Values from experiment

- Na: unit cell (measured) a = 4.22 Å
- ZnK2P2O7: unit cell (measured) a = 7.86 Å, c = 11.32 Å